Laboratory data

Q: What linear thermal expansion coefficient has been measured for Ni (commercially pure, annealed, 298 K)?
A: 13 10⁻⁶/K.

Q: What linear thermal expansion coefficient has been measured for Al2O3 (273 to 1173 K)?
A: 8.7 10⁻⁶/K.

Task: give the experimental result for LiAlSiO4 (hexagonal, along c, 573 to 1173 K).
Answer: linear thermal expansion coefficient -18 10⁻⁶/K

Task: give the experimental result for Ag (approximate, 293 to 373 K).
Answer: linear thermal expansion coefficient 19 10⁻⁶/K

Q: What linear thermal expansion coefficient has been measured for Hf (293 to 698 K)?
A: 5.9 10⁻⁶/K.

Task: give the experimental result for BN (P63/mmc, h-BN, along c, 573 K).
Answer: linear thermal expansion coefficient 40 10⁻⁶/K

Q: What linear thermal expansion coefficient has been measured for LiF (16 K)?
A: 0.034 10⁻⁶/K.

Q: What linear thermal expansion coefficient has been measured for Ti0.389Zr0.611 (well-annealed alloy, provisional value, 600 K)?
A: 7.4 10⁻⁶/K.

Task: give the experimental result for Sb (along c, 313 K).
Answer: linear thermal expansion coefficient 17 10⁻⁶/K

Q: What linear thermal expansion coefficient has been measured for Al (mean over range, 253 to 373 K)?
A: 24 10⁻⁶/K.

Task: give the experimental result for Sr0.5Ti2(PO4)3 (powder, NZP type, along c, 298 to 1273 K).
Answer: linear thermal expansion coefficient -0.14 10⁻⁶/K

Q: What linear thermal expansion coefficient has been measured for Te (cast, 313 K)?
A: 17 10⁻⁶/K.

Task: give the experimental result for Nd (dhcp).
Answer: linear thermal expansion coefficient 9.6 10⁻⁶/K

Task: give the experimental result for Se (along a, 293 K).
Answer: linear thermal expansion coefficient 68 10⁻⁶/K

Q: What linear thermal expansion coefficient has been measured for TiB2 (293 to 1273 K)?
A: 6.1 10⁻⁶/K.

Q: What linear thermal expansion coefficient has been measured for Tl (hcp)?
A: 30 10⁻⁶/K.

Task: give the experimental result for Al2TiO5 (orthorhombic, along b, 293 to 1293 K).
Answer: linear thermal expansion coefficient 12 10⁻⁶/K

Task: give the experimental result for Al (99.5% purity, 273 to 373 K).
Answer: linear thermal expansion coefficient 24 10⁻⁶/K

Task: give the experimental result for Ti2AlN (along a).
Answer: linear thermal expansion coefficient 11 10⁻⁶/K

Q: What linear thermal expansion coefficient has been measured for ZnSe (300 K)?
A: 7 10⁻⁶/K.

Task: give the experimental result for LiAl5O8 (298 to 1273 K).
Answer: linear thermal expansion coefficient 8.2 10⁻⁶/K

Task: give the experimental result for YBa2Cu4O8 (along b, 293 K).
Answer: linear thermal expansion coefficient 8 10⁻⁶/K

Task: give the experimental result for MnSe2 (Pa-3, pyrite, 346 to 795 K).
Answer: linear thermal expansion coefficient 20 10⁻⁶/K

Task: give the experimental result for InSb (298 K).
Answer: linear thermal expansion coefficient 5.4 10⁻⁶/K